Values from experiment

composition	thermal conductivity (lab-measured) [W/(m K)]
Al2O3 (R-3c, α, 298 K)	25
MgAl2O4 (Fd-3m, ceramic, spinel, 298 K)	16
Si3N4 (amorphous, film)	2.4
Lu3Al5O12 (garnet, Nd-doped)	9.6
ZrO2 (ceramic, monoclinic, 298 K)	7.1
SiC (ceramic, α, sintered)	126
Ti4AlN2.9 (413 MAX phase, 1300 K)	20
Au (83 K)	334
U (373 K)	26
SiC (β, approximate, 1503 K)	13
SiO2 (amorphous, 366.5 K)	1.4
Pt (80 K)	82
SiO2 (amorphous, fused quartz fiber)	1.2
SiO2 (quartz, rough average value, in the basal plane)	6.8
Al2O3 (ceramic, 99.9% purity or better, 3 um grains)	35
Nb (normal state, RRR = 10, 10 K)	16